- CuN3 (azide, 298 K): standard entropy (experimental) 24 cal/(mol K)